- AlCl3(H2O)6 (water O-H, H-bond O...Cl 3.020 A, for O-H): bond length (lab-measured) 1.04 Å
- S (S6·S10, mean within S6 molecules, for S-S, 163 K): bond length (lab-measured) 2.062 Å
- NiSe (P63/mmc, NiAs type, for Ni-Ni): bond length (lab-measured) 2.66 Å
- K2NaCrF6 (Fm-3m, powder, elpasolite, for K-F): bond length (lab-measured) 2.926 Å
- Cd (P63/mmc, hcp, for Cd-Cd, 300 K): bond length (lab-measured) 2.97 Å
- BaCrO3 (R-3m, 27R, Cr(4)-O(5), for Cr-O): bond length (lab-measured) 1.894 Å
- FeP2 (marcasite type, mean of two inequivalent distances, for Fe-P): bond length (lab-measured) 2.27 Å
- Pd (polycrystal, foil, EXAFS reference, for Pd-Pd): bond length (lab-measured) 2.72 Å
- Cr (α, for Cr-Cr): bond length (lab-measured) 2.492 Å
- VOCl2 (Immm, powder, for V-Cl): bond length (lab-measured) 2.36 Å
- ZnWO4 (P2/c, sanmartinite, 2 short axial bonds of compressed ZnO6 octahedron, for Zn-O): bond length (lab-measured) 1.95 Å
- PCl5 (CsCl type, in tetrahedral PCl4+ ion, for P-Cl): bond length (lab-measured) 1.97 Å
- Sr(AuF6)2 (powder, for Au-F): bond length (lab-measured) 1.86 Å
- NaCu3Ru4O12 (for Ru-O): bond length (lab-measured) 1.96 Å
- BaFe12O19 (P63/mmc, magnetoplumbite, tetrahedral Fe(3)-O(4), for Fe-O): bond length (lab-measured) 1.936 Å
- LiCr3O8 (Cmcm, Cr(III)-O octahedral, average, site shared with Li, for Cr-O): bond length (lab-measured) 2.05 Å
- TiO2 (I41/amd, anatase, shorter of two Ti-O distances, for Ti-O, 573 K): bond length (lab-measured) 1.9365 Å
- BaTiO3 (P63/mmc, hexagonal, for Ti-O): bond length (lab-measured) 1.96 Å
- P4N4Cl8 (P42/n, K form, tetragonal, average, metastable cyclic tetramer, molecular crystal, for P-Cl): bond length (lab-measured) 1.99 Å
- K2SbPO6 (Pnma, for P-O): bond length (lab-measured) 1.5 Å
- Pr2W2O9 (P21/c, shortest W(2)-O distance, for W-O): bond length (lab-measured) 1.72 Å
- NaAlSi2O6 (C2/c, jadeite, mean distance, for Si-O, 300 K): bond length (lab-measured) 1.62 Å
- AuCl3 (P21/c, bridging Cl, for Au-Cl): bond length (lab-measured) 2.33 Å
- PuZn2 (Fd-3m, Cu2Mg type, Zn-rich limit, for Zn-Zn): bond length (lab-measured) 2.739 Å